{"formula": "TaB2", "source": "experimental", "Young's modulus [GPa]": 550}
{"formula": "SiC (mirror material, density 3.05 g/cm3 (not fully dense))", "source": "experimental", "Young's modulus [GPa]": 390}
{"formula": "(ZrO2)0.97(Y2O3)0.03 (ceramic, tetragonal, hot isostatically pressed 3Y-TZP)", "source": "experimental", "Young's modulus [GPa]": 210}
{"formula": "BN (along c, 296 K)", "source": "experimental", "Young's modulus [GPa]": 33.9}